By experiment, one obtains for LaBr3 a melting point of 788 °C.
By experiment, one obtains for PClF2 (triple point) a melting point of -164.8 °C.